FeOOH (α) was studied experimentally, and its Néel temperature equals 403 K. As measured, MnSi (cubic, helimagnetic ordering (long-period helix)) is found to have a Néel temperature of 29.5 K. As measured, ErAlO3 is found to have a Néel temperature of 0.6 K. YBa2Cu2.8Co0.2O6.65 (powder, second, lower transition: Cu1 chain-site ordering, approximate) was studied experimentally, and its Néel temperature equals 40 K. TbPd3S4 (Pm-3n, NaPt3O4 type) was studied experimentally, and its Néel temperature equals 2.55 K. As measured, HoMn0.5Cr0.5O3 (Pnma, orthorhombic GdFeO3 type, lower of two Néel temperatures (Mn/Cr and Ho moments order separately)) is found to have a Néel temperature of 10 K. LaTiO3 (polycrystal, orthorhombic perovskite, approximate, canted-spin weak ferromagnetism) was studied experimentally, and its Néel temperature equals 145 K. As measured, SrGd2O4 is found to have a Néel temperature of 2.8 K.